Laboratory data

- Pd (Fm-3m, fcc, for Pd): diffusion prefactor D0 (lab-measured) 0.2 cm²/s
- Si (for Al): diffusion prefactor D0 (lab-measured) 1.6 cm²/s
- KAlSi3O8 (orthoclase, for K, 772 to 1073 K): diffusion prefactor D0 (lab-measured) 16 cm²/s
- Li (for Hg, 328 to 448 K): diffusion prefactor D0 (lab-measured) 1 cm²/s
- W (for O): diffusion prefactor D0 (lab-measured) 0.00013 cm²/s
- Al0.268Ni0.732 (polycrystal, for Ni, 1173 to 1573 K): diffusion prefactor D0 (lab-measured) 3.1 cm²/s
- Fe0.972Co0.028 (for Co, 903 to 1023 K): diffusion prefactor D0 (lab-measured) 9.2 cm²/s
- Ag (dilute, for Cd, 863 to 1213 K): diffusion prefactor D0 (lab-measured) 0.44 cm²/s
- Li (polycrystal, for Bi, 414 to 450 K): diffusion prefactor D0 (lab-measured) 5.3e+13 cm²/s
- Si (for Al): diffusion prefactor D0 (lab-measured) 5.5 cm²/s
- Sn (β, for Sn, in the basal plane, 451 to 495 K): diffusion prefactor D0 (lab-measured) 1.4 cm²/s
- Ti (α, chemical diffusion, for N, 1173 to 1843 K): diffusion prefactor D0 (lab-measured) 0.012 cm²/s
- Pu (polycrystal, ε, for Ag, 753 to 913 K): diffusion prefactor D0 (lab-measured) 4.9e-05 cm²/s
- V (bcc, for D): diffusion prefactor D0 (lab-measured) 0.00038 cm²/s
- Cu (α, Cu-Be interdiffusion in Cu-rich solid solution, for Be, 823 to 1113 K): diffusion prefactor D0 (lab-measured) 0.19 cm²/s
- Zr (polycrystal, β, high-temperature term of two-exponential fit, for Mo, 1173 to 1908 K): diffusion prefactor D0 (lab-measured) 2.6 cm²/s
- GaSb (for Cd, 913 to 1073 K): diffusion prefactor D0 (lab-measured) 1.5e-06 cm²/s
- Pd (infinite D dilution, for D, 213 to 343 K): diffusion prefactor D0 (lab-measured) 0.0017 cm²/s
- Nb (Im-3m, bcc, for C): diffusion prefactor D0 (lab-measured) 0.0046 cm²/s
- W (chemical diffusion, 1-25 torr N2, for N, 1273 to 2073 K): diffusion prefactor D0 (lab-measured) 0.0024 cm²/s
- Hf (polycrystal, β, 97.9% pure, for Hf, 2068 to 2268 K): diffusion prefactor D0 (lab-measured) 0.0012 cm²/s
- Pt (first term of two-exponential fit, for Pt, 1523 to 1998 K): diffusion prefactor D0 (lab-measured) 0.06 cm²/s
- Pb (for Pb, 423 to 593 K): diffusion prefactor D0 (lab-measured) 0.89 cm²/s
- NiO (for Fe, 1073 to 1373 K): diffusion prefactor D0 (lab-measured) 0.0018 cm²/s